Al2Si2O5(OH)4 (kaolinite, 2p, for Al) by measurement -> core-level binding energy 74.4 eV
CsCl (3d5/2, for Cs) by measurement -> core-level binding energy 723.4 eV
U (5s1/2, relative to Fermi level, for U) by measurement -> core-level binding energy 324 eV
POBr3 (2p, for P) by measurement -> core-level binding energy 134.4 eV
MgHPO4 (Mg 2p, for Mg) by measurement -> core-level binding energy 49.8 eV
ZnO (P63mc, wurtzite, Zn 2p1/2, nanowires 135-200 nm thick, C 1s at 284.6 eV, for Zn) by measurement -> core-level binding energy 1045.5 eV
Yb (4d3/2, for Yb) by measurement -> core-level binding energy 189 eV
Sb (4d5/2, for Sb) by measurement -> core-level binding energy 32.14 eV
Pb(IO4)2 (4f7/2, for Pb) by measurement -> core-level binding energy 138.2 eV
Ni (3p, average of unresolved doublet, for Ni) by measurement -> core-level binding energy 68 eV
Na (2p1/2, for Na) by measurement -> core-level binding energy 30.81 eV
Ge (2p1/2, for Ge) by measurement -> core-level binding energy 1248.1 eV